Experiments find that Fe(SO4)(OH)(H2O)2 (at 589 nm, butlerite, natural, Arizona, least principal value) has a refractive index of 1.6. Experiments find that MgFe2O4 (at 589 nm) has a refractive index of 2.4. Experiment gives K3ZrF7 (Fm-3m, at 589 nm, cubic) a refractive index of 1.4. Experiments find that K (film, at 578 nm, evaporated) has a refractive index of 0.094. Experiments find that CaFe3Si2O8(OH) (at 589 nm, ilvaite, approximate, greatest principal value) has a refractive index of 1.9. Experiment gives Pd (film, at 292 nm) a refractive index of 1.2. Experiment gives K2UO2(SO4)2(H2O)2 (at 580 nm, least principal value, 298 K) a refractive index of 1.5. Experiments find that C (film, approximate, ion-beam deposited from C- or C2-, 298 K) has a refractive index of 3.1. Experiment gives LiNbO3 (average index) a refractive index of 2.3. Experiment gives CaMg0.977Ti0.023Al0.046Si1.954O6 (at 589 nm, clinopyroxene, least principal value) a refractive index of 1.7. Experiments find that NiSeO4(H2O)6 (at 589 nm, least principal value) has a refractive index of 1.5. Experiments find that CaTiSiO5 (at 589 nm, titanite, natural gem, Sri Lanka, least principal value) has a refractive index of 1.9. Experiments find that Cs2Cu(SO4)2(H2O)6 (at 434 nm, middle principal value) has a refractive index of 1.5. Experiments find that LiI (Fm-3m, at 589 nm, NaCl type, 291 K) has a refractive index of 2. Experiment gives K2ZrSi3O9(H2O) (P21/c, at 589 nm, kostylevite, least principal value) a refractive index of 1.6. Experiments find that Ag2SO4(NH3)4 (P-421c, in the basal plane, 293 K) has a refractive index of 1.6. Experiments find that GaSb (at wavelength near the band-gap wavelength, 298 K) has a refractive index of 4. Experiment gives H2O (ice, nominal over transparency range) a refractive index of 1.3. Experiments find that Al2Be3Si6O18 (P6/mcc, at 589 nm, beryl, light blue aquamarine, along c) has a refractive index of 1.6. Experiment gives Mn (at 1937 nm) a refractive index of 3.9. Experiments find that CaTiSiO5 (at 589 nm, sphene, mineral, anisotropic) has a refractive index of 1.9. Experiments find that AgBr (infrared window material) has a refractive index of 2.2. Experiment gives Mg3(PO4)2(H2O)8 (at 589 nm, least principal value) a refractive index of 1.5. Experiments find that Au (film, at 480 nm, thin film, about 31 nm thick) has a refractive index of 1.4. Experiments find that TiO2 (P42/mnm, at 546.1 nm, rutile, along c, 293 K) has a refractive index of 2.9. Experiments find that CdSe (at 1060 nm, in the basal plane) has a refractive index of 2.5. Experiment gives (NH4)2Mg(SO4)2(H2O)6 (P21/c, at 589 nm, boussingaultite, least principal value) a refractive index of 1.5. Experiment gives PbO (at 671 nm, average of principal indices) a refractive index of 2.6. Experiments find that Ca4Na2Ti4Si3O18F2 (at 589 nm, fersmannite, single listed value) has a refractive index of 1.9. Experiment gives Ni (at 4762 nm) a refractive index of 5.4. Experiments find that Al2(SO4)3(H2O)17 (P-1, at 589 nm, alunogen, greatest principal value) has a refractive index of 1.5. Experiments find that Ca5(PO4)3F (at 589 nm, in the basal plane) has a refractive index of 1.6.